Measured properties

compound	defect level above the valence band (measured) [meV]
SiC (acceptor, cubic site, for Al)	201
GaAs (double acceptor, negative state (-/2-), As site, tentative attribution, for Ga antisite)	203